Experiments find that Eu3TaO7 (1000 K) has a linear thermal expansion coefficient of 9.8 10⁻⁶/K.

Experiment gives ZrV2O7 (mean over range, isotropic material, 373 to 1073 K) a linear thermal expansion coefficient of -10.8 10⁻⁶/K.